Values from experiment

Measurements on Na0.65WO3 (cubic, Hill average from measured single-crystal constants, 431 K) yield a Poisson's ratio of 0.292.

Measurements on Be yield a Poisson's ratio of 0.039.

By experiment, one obtains for ZrB2 (298 K) a Poisson's ratio of 0.14.

By experiment, one obtains for Fe (polycrystal, soft) a Poisson's ratio of 0.29.